[measured] K0.835Na0.165AlSi3O8 (microcline, along c, 273 to 373 K): linear thermal expansion coefficient = 0.49 10⁻⁶/K
[measured] Al2O3 (ceramic, at least 99% alumina): linear thermal expansion coefficient = 6.5 10⁻⁶/K
[measured] Si3N4 (amorphous, film, PECVD): linear thermal expansion coefficient = 3 10⁻⁶/K
[measured] Pu (β (monoclinic), along principal axis I, approximately perpendicular to (10-1), 406 to 475 K): linear thermal expansion coefficient = 84 10⁻⁶/K
[measured] C (Fd-3m, diamond, 93 to 273 K): linear thermal expansion coefficient = 0.4 10⁻⁶/K
[measured] AgGaSe2 (I-42d, powder, chalcopyrite, along a, 751 K): linear thermal expansion coefficient = 21 10⁻⁶/K
[measured] Al2O3 (ceramic): linear thermal expansion coefficient = 6.9 10⁻⁶/K
[measured] Ta2O5 (β (orthorhombic), 296 K): linear thermal expansion coefficient = 3.6 10⁻⁶/K